Measured properties

## Sn22Zn2P19.5I8 (Pm-3n, clathrate type-I)
Measured results
unit cell: a = 10.93 Å

## SiC (R3m, 75R)
Measured results
unit cell: a = 3.08 Å, c = 188.9 Å

## CdMg3 (hP8)
Measured results
unit cell: a = 6.31 Å

## MgCO3 (R-3c, magnesite, natural crystal)
Measured results
unit cell: a = 4.63 Å, c = 15.01 Å

## Mo6Ga31
Measured results
unit cell: a = 9.52 Å, b = 16.07 Å, c = 17 Å

## Mn (δ (bcc))
Measured results
unit cell: a = 3.09 Å

## Tl2Ba2CaCu2O8 (Tl-2212, nominal formula, Tl-deficient)
Measured results
unit cell: a = 3.85 Å, c = 29.33 Å

## InPO4 (orthorhombic)
Measured results
unit cell: a = 5.31 Å, b = 7.85 Å, c = 6.77 Å

## Nb0.6Ru0.4 (tetragonal)
Measured results
unit cell: a = 3.14 Å, c = 3.23 Å

## AlAs (F-43m, zincblende, 291 K)
Measured results
unit cell: a = 5.66 Å

## PbFe4O7 (P312, plumboferrite)
Measured results
unit cell: a = 11.88 Å, c = 47.23 Å

## Fe0.5Ni0.5As2 (loellingite)
Measured results
unit cell: a = 5.14 Å, b = 5.92 Å, c = 3.11 Å

## Tb2.33Pb0.505Se4 (cubic)
Measured results
unit cell: a = 8.77 Å

## CuSCN (orthorhombic)
Measured results
unit cell: a = 7.25 Å, b = 11.05 Å, c = 6.68 Å

## AgAlTe2 (I-42d, chalcopyrite)
Measured results
unit cell: a = 6.31 Å, c = 11.85 Å

## MnSe0.6Te0.4 (Fm-3m, powder, NaCl type, 300 K)
Measured results
unit cell: a = 5.62 Å